compound, source, static permittivity
"Li0.5Nd0.5TiO3 (ceramic, at 4 GHz)", measured, 80
"BaNd2Ti4O12 (ceramic, tungsten bronze type, microwave, about 5 GHz)", measured, 84
S (principal axis II), measured, 3.82
"RbMnF3 (from infrared reflection analysis, 85 K)", measured, 8.7
"CaMg(CO3)2 (R-3, dolomite, at 100 MHz, in the basal plane, 293 K)", measured, 8
"ZnO (zincite, unclamped, along c)", measured, 11.26
"ZnS (F-43m, sphalerite, radio frequencies, natural mineral)", measured, 7.9
"C (Fd-3m, diamond, DC field)", measured, 5.7
"BaTiO3 (tetragonal, at 1 MHz, 348 K)", measured, 1440
"SiO2 (quartz, along c, 293 K)", measured, 4.7
CoO, measured, 10.6
"Al2O3 (sapphire, in the basal plane)", measured, 9.3
"Li0.7Fe1.9Ti0.4O4 (ceramic, spinel, low-loss sample)", measured, 11
"H2O (polycrystal, ice, low-frequency limit, from Curie-Weiss fit, 233 K)", measured, 102
"Bi0.47Na0.4324Ag0.0376Ba0.06TiO3 (ceramic, at 1 kHz, 298 K)", measured, 1120
"K0.5Na0.5Nb0.7Ta0.3O3 (film, at 1 MHz, thick film sintered at 1000 C, not fully dense, 298 K)", measured, 320
"Al2O3 (100 Hz to 8 GHz, in the basal plane, 298 K)", measured, 9.34
ZnO (along c), measured, 10.2
Zn(NH4)2(SO4)2(H2O)6 (along b), measured, 6.62
"Ba4.2Sm2.76Nd6.44Ti18O54 (ceramic, microwave frequency)", measured, 86
"ZnO (hexagonal, constant stress, along a)", measured, 8.1
"Sr10Ce2Ti13O40 (ceramic, at microwave frequency)", measured, 179
"KTiOAsO4 (orthorhombic, unclamped, along c)", measured, 18
"Al2O3 (ceramic, 99.5% pure, 3.89 g/cm3, at 1 MHz)", measured, 9.9